- NiMnO3 (room temperature, not ground state, 298 K): saturation moment per atom (experimental) 0.088 μB
- Ni2MnGa (tetragonal martensite, 4.2 K): saturation moment per atom (experimental) 1.04 μB